Laboratory data

Measurements on Gd0.4Ho0.6Ni2 yield a Curie temperature of 42.5 K.
Measurements on Fe8Co12Al3B6 yield a Curie temperature of 815 K.